{"formula": "LaF3 (at 404.65 nm, in the basal plane)", "source": "lab-measured", "refractive index": 1.618}